Q: What unit cell has been measured for TlSc3C (Pm-3m, cubic antiperovskite)?
A: a = 4.517 Å.

Task: give the experimental result for Ba2PCl (R-3m, anti-α-NaFeO2 type).
Answer: unit cell a = 4.63 Å, c = 22.71 Å

Q: What unit cell has been measured for NpSb (Fm-3m, NaCl type)?
A: a = 6.254 Å.

Q: What unit cell has been measured for Pd0.9Pt0.1 (powder, fcc, 298 K)?
A: a = 3.892 Å.

Q: What unit cell has been measured for NaVS2 (R-3m, α-NaFeO2 type, hexagonal axes)?
A: a = 3.57 Å, c = 19.65 Å.

Q: What unit cell has been measured for La0.65Ca0.3MnO3 (orthorhombic perovskite, 298 K)?
A: a = 5.454 Å, b = 5.466 Å, c = 7.692 Å.

Task: give the experimental result for Mg2Ni (hexagonal Mg2Ni type).
Answer: unit cell a = 5.19 Å, c = 13.22 Å

Task: give the experimental result for FeAl2(PO4)2(OH)2(H2O)6 (vauxite).
Answer: unit cell a = 9.13 Å

Task: give the experimental result for CaZrTi2O7 (zirconolite).
Answer: unit cell b = 7.273 Å

Task: give the experimental result for Pu (δ (fcc)).
Answer: unit cell a = 4.638 Å

Q: What unit cell has been measured for CdI2 (α, hexagonal)?
A: a = 4.24 Å, c = 6.84 Å.

Task: give the experimental result for Er(OH)3 (hexagonal).
Answer: unit cell c = 3.53 Å